{"formula": "Co (P63/mmc, hcp, 523 K)", "source": "lab-measured", "elastic constant C44 [GPa]": 67.5}
{"formula": "CsAl(SO4)2(H2O)12 (alum)", "source": "lab-measured", "elastic constant C44 [GPa]": 8.39}
{"formula": "Ni (Fm-3m, fcc, adiabatic, 300 K)", "source": "lab-measured", "elastic constant C44 [GPa]": 123.5}
{"formula": "Al2O3 (R-3c, α (corundum))", "source": "lab-measured", "elastic constant C44 [GPa]": 148}